Measured properties

composition	effective paramagnetic moment (lab-measured) [μB]
Mn3Zn0.5Co0.5N (Pm-3m, polycrystal, antiperovskite, for Mn)	2.8
GdCo3B2 (per formula unit, one Gd, for Gd)	8.1
K3Mn(CN)6 (low spin, for Mn, 300 K)	3.2
Nd2(SO4)3(H2O)8 (for Nd)	3.7
Ba3FeS5 (for Fe, 298 K)	5.1
Ni0.9107Cu0.0187Si0.0706 (fcc, modified Curie-Weiss fit with Pauli term, for Ni)	1.2
MnSO4 (for Mn)	5.7
YbIr2Zn20 (Fd-3m, CeCr2Al20 type, approximate, high-temperature, for Yb)	4.5
ZrCl3 (for Zr, 293 K)	0.4
Tm2O3 (for Tm, 298 K)	7.2
Dy3Ru4Al12 (P63/mmc, Gd3Ru4Al12 type, Curie-Weiss fit above 170 K, for Dy, along c)	10
K3TiF6 (for Ti, 233 K)	1.7
K3W2Cl9 (for W, 300 K)	0.46
Cr0.009Au0.991 (spin-glass alloy, clusters may enhance moment, for Cr)	4.4
DyAuGa (Pnma, TiNiSi type, for Dy)	11
MnGeO3 (high-pressure phase, for Mn)	5.9
ReCl4 (Curie-Weiss fit, no temperature-independent term subtracted, for Re, 220 to 300 K)	1.6
Tm2(SO4)3 (for Tm)	7.1
Dy0.8Ho0.2Al2 (average over both rare earths)	10
Cs2VF6 (room temperature value, for V, 298 K)	2
TbAl1.79Ni0.21 (for Tb)	9.7
Eu2S3.81 (for Eu, 298 K)	3.7
CoSO4(H2O)7 (from Curie constant, for Co)	4.8
Y0.98Gd0.02Rh4B4 (for Gd)	8.3